Reported measurements

When Fe74Cr6P13C7 (amorphous, melt-quenched ribbon, 298 K) is measured, the saturation magnetostriction is 13.6 10⁻⁶.
When Tb0.67Dy0.33 (P63/mmc, hcp, under 8.1 MPa axial stress, along b, 77 K) is measured, the saturation magnetostriction is 5750 10⁻⁶.